{"formula": "GaN", "source": "measured", "electronic permittivity": 5.2}
{"formula": "ZnO (along c, 300 K)", "source": "measured", "electronic permittivity": 3.75}
{"formula": "AgBr (used in low-temperature polaron analysis)", "source": "measured", "electronic permittivity": 4.68}
{"formula": "Nd2S3 (I-43d, γ, Th3P4-defect structure)", "source": "measured", "electronic permittivity": 7.1}